Values from experiment

compound & method & Young's modulus [GPa] \\
\hline
Zr0.83Ce0.17O2 (P42/nmc, ceramic, tetragonal, 99.9% dense) & experiment & 193 \\
Si (298 K) & experiment & 160 \\
SiC (ceramic, α, slip cast sintered, secant modulus, not corrected for porosity, 1273 K) & experiment & 462 \\
C (polycrystal, graphite, pyrolytic graphite, highly oriented, processed below 2500 C, along c) & experiment & 12 \\
Pb (Fm-3m, fcc) & experiment & 16 \\
Ir (Fm-3m, fcc) & experiment & 516 \\
Pt (298 K) & experiment & 166 \\
Ti (α, commercially pure) & experiment & 100 \\
C (Fd-3m, diamond, isotropic aggregate from single-crystal elastic constants) & experiment & 1140 \\
SiO2 (amorphous, 298 K) & experiment & 75 \\
Al2O3 (ceramic, 99.8% Al2O3, 0.2% MgO, 96% dense, 293 K) & experiment & 373 \\
Mg (polycrystal, 293 K) & experiment & 45 \\
Al2O3 (ceramic, sintered alumina) & experiment & 390 \\
Si3N4 (ceramic, α and β mixture, hot isostatically pressed, Mg, Fe, Al, W impurities) & experiment & 310 \\
Fe (along [001]) & experiment & 125 \\
Ni (film, nanocrystalline coating on Al foam, mean of four positions, line perpendicular to interface) & experiment & 220 \\
Cr (Im-3m, bcc, 298 K) & experiment & 280 \\
Si3N4 (whisker, typical value) & experiment & 379 \\
Al2O3 (ceramic, 3-7% porosity) & experiment & 365 \\
Be (298 K) & experiment & 275 \\
Ge10Se90 (amorphous, 293 K) & experiment & 12 \\
Pd (fcc) & experiment & 117 \\
SiC & experiment & 469 \\
Al2O3 (whisker, along its axis) & experiment & 483 \\